Ti (80 K) by measurement -> bulk modulus 110 GPa
Na (299 K) by measurement -> bulk modulus 6.6 GPa
MgF2 (P42/mnm, rutile, isothermal, K' fixed at 5.1, 298 K) by measurement -> bulk modulus 97 GPa
Mg3Al2(SiO4)3 (pyrope, adiabatic) by measurement -> bulk modulus 173 GPa
In (300 K) by measurement -> bulk modulus 41 GPa
Tc (P63/mmc, polycrystal, hcp, 78 K) by measurement -> bulk modulus 296 GPa
CaCO3 (R-3c, calcite) by measurement -> bulk modulus 70 GPa
Al2O3 (R-3c, corundum type, ruby, 0.05 mol% Cr, 300 K) by measurement -> bulk modulus 253 GPa
Fe83B17 (amorphous) by measurement -> bulk modulus 170 GPa
BaTiO3 (polycrystal, tetragonal, polycrystal average from single-crystal data, 293 K) by measurement -> bulk modulus 177 GPa
Zr by measurement -> bulk modulus 89 GPa
CaCrO3 (perovskite, 298 K) by measurement -> bulk modulus 189 GPa
TlBr (Pm-3m) by measurement -> bulk modulus 22 GPa
MgO (300 K) by measurement -> bulk modulus 162 GPa
Fe (ε (hcp)) by measurement -> bulk modulus 165 GPa
LiF (Fm-3m, NaCl structure, 298 K) by measurement -> bulk modulus 70 GPa
Mg0.95Si0.95Al0.1O3 (perovskite, K' fixed at 4, extrapolated from 29-57 GPa data) by measurement -> bulk modulus 267 GPa
CaF2 (Fm-3m, fluorite, bulk material, not nanocrystals) by measurement -> bulk modulus 87 GPa
SiO2 (P42/mnm, stishovite, adiabatic, isotropic average, 298 K) by measurement -> bulk modulus 316 GPa